## Sr (fcc, to bcc)
Lab-measured results
transition pressure: 3.5 GPa

## GaAs (F-43m, film, zincblende, to opaque high-pressure beta phase, on increasing pressure; 0.1 um layer on AlAs film, 298 K)
Lab-measured results
transition pressure: 17.2 GPa

## H2O (ice V, to ice VI, at triple point with liquid, 273.25 K)
Lab-measured results
transition pressure: 0.632 GPa

## K2Zn(SO4)2 (solid-solid transition, phases not named, 475 K)
Lab-measured results
transition pressure: 0.39 GPa